## CsI (at 297 nm, 297 K)
Lab-measured results
refractive index: 1.987

## MgF2 (film, at 2000 nm, coating material, approximate wavelength (near infrared))
Lab-measured results
refractive index: 1.35